Reported measurements

compound, source, resistivity [μΩ cm]
"Mg (hcp, 293 K)", measured, 4.41
Pb (293 K), measured, 20.846
"SrCrO3 (film, perovskite, conductivity, p-type, x = 1 end member of Sr-doped LaCrO3)", measured, 1390
Ir0.058Pd0.942 (composition converted from weight percent Ir), measured, 23.3
"Cu (solid at melting point, 1356.2 K)", measured, 11.5
"Cr (bulk metal, 273 K)", measured, 13.2
W, measured, 5.68
"Bi (rhombohedral, 293 K)", measured, 109.9
"Al (99.996% pure, 293 K)", measured, 2.665
Ru (298 K), measured, 7.69
Ti3AlC2 (ceramic), measured, 34.5
"Sn (electrical conductivity, 323 K)", measured, 13.5
K (308.65 K), measured, 7.32
"Cu (phonon part only, residual resistivity subtracted, 298 K)", measured, 1.55
"TiB2 (ceramic, 298 K)", measured, 15.3
"Lu (electrical conductivity, 300 K)", measured, 58.1
"Cu (Fm-3m, fcc, 293 K)", measured, 1.673
Cd (273 K), measured, 6.73
Bi (293 K), measured, 106.9
"Pb (fcc, ideal (residual part subtracted), 273 K)", measured, 19.3
"Fe (pure iron, lowest literature value, 298 K)", measured, 9.71
"Al68Cu17Ru15 (icosahedral quasicrystal, 300 K)", measured, 1600
Cu0.9513Zn0.0487 (273 K), measured, 2.78
Zr5Ge3, measured, 166
"Al (electrical conductivity, 298 K)", measured, 2.5
Pb (293 K), measured, 20.4
Rh (273 K), measured, 4.1
Mo (800 K), measured, 18.4
"Au (Fm-3m, fcc, 300 K)", measured, 2.2
Li (273 K), measured, 8.35
"Mg (printed as conductivity, 623 K)", measured, 10
"Cu0.805Zn0.195 (80 wt% Cu, 273 K)", measured, 5.01